Measured properties

In the laboratory, ErAl1.90Ni0.10 (4.2 K) shows a saturation moment per atom of 2.71 μB.